Laboratory data

## PbMoO4 (wulfenite, 282 to 322 K)
Measured results
heat capacity: 127 J/(mol K)